Values from experiment

Fe5Si3 (200 K) | measured | linear thermal expansion coefficient 8.3 10⁻⁶/K
PbTe (powder, smoothed fit to measured a(T), 200 K) | measured | linear thermal expansion coefficient 19.1 10⁻⁶/K
Sc2W3O12 (mean over range, average for anisotropic material, 10 to 1250 K) | measured | linear thermal expansion coefficient -2.2 10⁻⁶/K
Mg (P63/mmc, hcp (A3), mean, 293 to 373 K) | measured | linear thermal expansion coefficient 26 10⁻⁶/K
Se (polycrystal, 273 to 373 K) | measured | linear thermal expansion coefficient 26 10⁻⁶/K
La3Ga5.5Nb0.5O14 (langasite type, along c) | measured | linear thermal expansion coefficient 5.06 10⁻⁶/K
Mg (polycrystal, hot-extruded, 0.42% porosity) | measured | linear thermal expansion coefficient 28.7 10⁻⁶/K
CdTe (polycrystal, chemical vapour deposited) | measured | linear thermal expansion coefficient 5.9 10⁻⁶/K
Zn (hcp, along a, 293 to 523 K) | measured | linear thermal expansion coefficient 14.3 10⁻⁶/K
Ta (298 to 673 K) | measured | linear thermal expansion coefficient 6.6 10⁻⁶/K
AlN (ceramic, AlN > 97%, 298 to 1273 K) | measured | linear thermal expansion coefficient 5.1 10⁻⁶/K
Ce0.8Sm0.2O1.9 (323 to 1173 K) | measured | linear thermal expansion coefficient 13.3 10⁻⁶/K
Nb | measured | linear thermal expansion coefficient 6.89 10⁻⁶/K
Mo (polycrystal, 83 to 273 K) | measured | linear thermal expansion coefficient 4.2 10⁻⁶/K
Ga (orthorhombic) | measured | linear thermal expansion coefficient 18.2 10⁻⁶/K
GdVO4 (Nd-doped laser crystal, along a) | measured | linear thermal expansion coefficient 1.5 10⁻⁶/K
ZrN (4.4% porosity, 293 to 1373 K) | measured | linear thermal expansion coefficient 7.24 10⁻⁶/K
PdSi | measured | linear thermal expansion coefficient 16 10⁻⁶/K
Cr (99.95% pure, 273 K) | measured | linear thermal expansion coefficient 5.6 10⁻⁶/K
Cr (bcc, 298 K) | measured | linear thermal expansion coefficient 7 10⁻⁶/K
ThN (Fm-3m, NaCl type, 1073 to 1573 K) | measured | linear thermal expansion coefficient 8.28 10⁻⁶/K
Al (in-plane of sheet) | measured | linear thermal expansion coefficient 23.2 10⁻⁶/K
Ti4AlN3 (average over a and c axes) | measured | linear thermal expansion coefficient 9.4 10⁻⁶/K
Th (298 K) | measured | linear thermal expansion coefficient 12.4 10⁻⁶/K
Sn (293 to 373 K) | measured | linear thermal expansion coefficient 21.4 10⁻⁶/K
AlN (ceramic, hot-pressed, 298 to 873 K) | measured | linear thermal expansion coefficient 4.7 10⁻⁶/K
Al2O3 (R-3c, corundum, in the basal plane, 703 K) | measured | linear thermal expansion coefficient 9.2 10⁻⁶/K
Ti (β, 1173 K) | measured | linear thermal expansion coefficient 11.5 10⁻⁶/K
AlNi (provisional evaluated values, 1000 K) | measured | linear thermal expansion coefficient 15.9 10⁻⁶/K
FeS2 (Pa-3, pyrite, 237.4 K) | measured | linear thermal expansion coefficient 7.73 10⁻⁶/K
RbCl (Fm-3m, rock-salt, 2.382 K) | measured | linear thermal expansion coefficient -0.0002 10⁻⁶/K
Ge (Fd-3m, diamond, 100 K) | measured | linear thermal expansion coefficient 2.2 10⁻⁶/K